Reported measurements

- SiO2 (α-quartz, to coesite, approximate): transition pressure (measured) 3 GPa
- Tm (hP4, to hR24): transition pressure (measured) 61 GPa
- KH (Fm-3m, NaCl (B1), to CsCl (B2) structure): transition pressure (measured) 4 GPa
- AgI (II, to III, 303.2 K): transition pressure (measured) 0.29 GPa
- Bi (polymorphic transition with large volume change): transition pressure (measured) 2.51 GPa
- Ca2RuO4 (Pbca, S-Pbca, to L-Pbca structure, 298 K): transition pressure (measured) 0.5 GPa
- KSCN (I, to II, 481.5 K): transition pressure (measured) 0.39 GPa
- Ca (oP4 (Ca-VI), to tP128 (Ca-VII), 298 K): transition pressure (measured) 210 GPa
- La (kink in shock Hugoniot, second-order electronic transition, not structural, shock-heated): transition pressure (measured) 22 GPa
- K2S (443.6 K): transition pressure (measured) 0.1961 GPa
- H2O (ice VIII, to ice VII, phase boundary's 0 K limit): transition pressure (measured) 62 GPa
- Sn (Sn-III, bct, to Sn-IV, bcc): transition pressure (measured) 45 GPa